Q: What heat capacity has been measured for Cu (approximate reference-book value, 293 K)?
A: 25.3 J/(mol K).